Laboratory data

Ca2SiO4 (β, larnite) was studied experimentally, and its unit cell equals a = 5.514 Å, b = 6.757 Å, c = 9.315 Å.
As measured, Cu2FeGeS4 (tetragonal) is found to have a unit cell of c = 10.527 Å.
Rb2CdSn3S8 (β, cubic) was studied experimentally, and its unit cell equals a = 13.442 Å.
As measured, K2SrCo(NO2)6 (J2_1 or related) is found to have a unit cell of a = 10.25 Å.
As measured, LaCaGa3O7 (P-421m, powder, gehlenite type) is found to have a unit cell of a = 7.94 Å, c = 5.28 Å.
Li3GaN2 (cubic) was studied experimentally, and its unit cell equals a = 9.594 Å.
CePd3S4 (Pm-3n, powder, NaPt3O4 type) was studied experimentally, and its unit cell equals a = 6.713 Å.
As measured, LiBaCoF6 (LiBaCrF6 type) is found to have a unit cell of a = 5.506 Å, b = 10.263 Å, c = 8.438 Å.
As measured, NiRh2Se4 (monoclinic, 298 K) is found to have a unit cell of a = 6.28 Å, b = 3.648 Å.
As measured, FeS (troilite, niccolite type) is found to have a unit cell of a = 3.446 Å, c = 5.877 Å.
CsYb(SO4)2(H2O)4 was studied experimentally, and its unit cell equals a = 6.668 Å, b = 18.537 Å, c = 8.66 Å.
As measured, Li2FeSiO4 (powder, Pmn2_1 orthorhombic, Li3PO4-based) is found to have a unit cell of a = 6.27 Å, b = 5.33 Å.